Values from experiment

According to lab measurements, Tl2CO3 has a melting point of 273 °C. According to lab measurements, Ga6Y (incongruent) has a melting point of 300 °C. According to lab measurements, CsZrF5 (α) has a melting point of 518 °C. In the laboratory, Co2B shows a melting point of 1260 °C. According to lab measurements, CuBr has a melting point of 496 °C. In the laboratory, TaBr5 (Pbam, orthorhombic) shows a melting point of 265 °C. In the laboratory, BaCaCl4 (incongruent) shows a melting point of 628 °C. According to lab measurements, RbI has a melting point of 655 °C. According to lab measurements, HfSi (Pnma, B27 orthorhombic) has a melting point of 2200 °C. According to lab measurements, ScCl3 has a melting point of 957 °C. In the laboratory, Po shows a melting point of 250 °C. In the laboratory, Li3AsO4 shows a melting point of 1150 °C.